LiAlSi3O8 | measured | density 2.41 g/cm³
Pt0.8511Ni0.1489 (polycrystal) | measured | density 20 g/cm³
PtO2 | measured | density 11.8 g/cm³
ZnCl2 | measured | density 2.91 g/cm³
La2Hf2O7 (cubic, Ti-doped scintillator host) | measured | density 7.9 g/cm³
Al2SiO5 (sillimanite, printed as specific gravity) | measured | density 3.25 g/cm³
Pb8O2Zn(OH)6(SO4)4(H2O)6 (sulfatoredmondite, monoclinic) | measured | density 5.173 g/cm³
Tm (α, 293 K) | measured | density 9.33 g/cm³
Fe2SiO4 (Pnma, olivine, from X-ray cell) | measured | density 4.402 g/cm³
Bi2TeS (ingodite) | measured | density 7.88 g/cm³
CoBe12 | measured | density 2.493 g/cm³
CaSO4 (anhydrite, average for natural mineral samples) | measured | density 2.93 g/cm³
CaWO4 | measured | density 6.15 g/cm³
ScBr3 | measured | density 3.93 g/cm³
Si2ON2 (theoretical (fully dense) density) | measured | density 2.8 g/cm³
Po (348 K) | measured | density 9.47 g/cm³
SiO2 (amorphous, film, thermal oxide, steam at 50-100 atm, 650 C) | measured | density 2.32 g/cm³
BN (F-43m, zincblende, 298 K) | measured | density 3.487 g/cm³
GaAsO4 (hexagonal) | measured | density 4.2 g/cm³
Pr | measured | density 6.76 g/cm³
K6Mo7O24(H2O)4 (P21/c, directly measured, not X-ray density) | measured | density 3.23 g/cm³
BaAl2(CO3)2(OH)4(H2O)3 (hydrodresserite, calculated from X-ray cell) | measured | density 2.81 g/cm³
Mg1.94Fe0.06SiO4 (Pnma, forsterite, X-ray density, 293 K) | measured | density 3.279 g/cm³
Be (298 K) | measured | density 1.842 g/cm³
Cu3(CO3)2(OH)2 (azurite, given as specific gravity) | measured | density 3.8 g/cm³
PdNiAs (majakite, X-ray density) | measured | density 10.42 g/cm³
Pr (bcc) | measured | density 6.64 g/cm³
Mg(OH)2 (brucite, given as specific gravity) | measured | density 2.39 g/cm³
Fe(H2O)2B2P2O8(OH)2(H2O) (monoclinic, calculated from X-ray cell) | measured | density 2.5 g/cm³
PoO2 | measured | density 8.96 g/cm³
CsSbClF3 (I-42m) | measured | density 3.98 g/cm³
U (Cmcm, alpha, orthorhombic, calculated from lattice constants, 298 K) | measured | density 19.07 g/cm³